By experiment, one obtains for PbSc0.5Ta0.5O3 (ceramic, at 1 kHz, under 4 V/um bias, 313 K) a static permittivity of 2000.
Measurements on (Bi0.5Na0.5)0.94Ba0.06TiO3 (ceramic, poled, free (constant stress), eps33) yield a static permittivity of 580.
Measurements on CdS (film, [0001]-textured polycrystalline film, evaporated from CdCl2-doped source, slight Cd excess, along c, 298 K) yield a static permittivity of 10.
By experiment, one obtains for La58Mg27Ti33O180 (ceramic, at 6.6 GHz) a static permittivity of 28.
By experiment, one obtains for NaCl a static permittivity of 6.2.
Measurements on BaTiO3 (tetragonal, constant stress, engineered domains, domain size 6 um, along [111], 298 K) yield a static permittivity of 2679.
Measurements on PbCO3 (at 1 MHz, 288 K) yield a static permittivity of 18.6.
By experiment, one obtains for Si (high resistivity, typical value) a static permittivity of 11.7.
By experiment, one obtains for MgWO4 (at 5 to 500 kHz, along b, 298 K) a static permittivity of 18.
By experiment, one obtains for Sr0.75Ba0.25Nb2O6 (tungsten bronze) a static permittivity of 3400.
Measurements on C (Fd-3m, diamond, low frequency (e.g. 60 Hz or 1 kHz)) yield a static permittivity of 5.7.
By experiment, one obtains for CaZrO3 (ceramic, perovskite) a static permittivity of 28.
Measurements on Pb0.82La0.18Ti0.955O3 (film, epitaxial on MgO (100), RF sputtered, target composition) yield a static permittivity of 700.
By experiment, one obtains for TiO2 (P42/mnm, rutile, along c, 1000 K) a static permittivity of 97.
Measurements on NdGaO3 (orthorhombic) yield a static permittivity of 20.
Measurements on CdS (hexagonal 6mm, unclamped (constant stress), along c) yield a static permittivity of 10.3.